Laboratory data

Measurements on Ag8SiTe6 (β, cubic, 213 K) yield a unit cell of a = 22.984 Å.
Measurements on B2O3 (P31, B2O3-I, trigonal) yield a unit cell of a = 4.336 Å, c = 8.34 Å.
Measurements on YbH1.78 (orthorhombic) yield a unit cell of a = 5.895 Å, b = 3.574 Å, c = 6.801 Å.
Measurements on CdS (hexagonal) yield a unit cell of a = 4.137 Å, c = 6.716 Å.